Measurements on H2 (solid, protium) yield a melting point of 13.96 K.

Measurements on Cu2GeS3 (high-temperature phase) yield a melting point of 1210 K.

By experiment, one obtains for BaI2 a melting point of 984.15 K.

By experiment, one obtains for MgO a melting point of 3099 K.

By experiment, one obtains for VN (cubic, uncertain owing to nitrogen loss) a melting point of 2450 K.

Measurements on CaMoO4 (I41/a, scheelite) yield a melting point of 1753 K.

Measurements on PbBr2 yield a melting point of 644.15 K.

Measurements on KF (cubic) yield a melting point of 1130 K.

By experiment, one obtains for PbCl2 a melting point of 774.15 K.

Measurements on Sb yield a melting point of 903.7 K.

By experiment, one obtains for COCl2 (III) a melting point of 139.19 K.

Measurements on CdGeP2 (I-42d, chalcopyrite) yield a melting point of 1049 K.

By experiment, one obtains for K a melting point of 339 K.

Measurements on SrWO4 (I41/a, scheelite) yield a melting point of 1808 K.

By experiment, one obtains for WOBr4 a melting point of 595.5 K.

Measurements on Th yield a melting point of 2031 K.

By experiment, one obtains for PbI2 (layer lattice) a melting point of 680 K.

Measurements on TiC yield a melting point of 3466 K.

By experiment, one obtains for La (γ, bcc) a melting point of 1193 K.

By experiment, one obtains for K2Si2O5 (gamma) a melting point of 1318 K.

Measurements on FeCs2P3O10 yield a melting point of 1253 K.

Measurements on CaAl4O7 (grossite, incongruent) yield a melting point of 2038 K.

By experiment, one obtains for Rn (Fm-3m, fcc) a melting point of 202.2 K.

Measurements on ZnGeAs2 (I-42d, chalcopyrite) yield a melting point of 1150 K.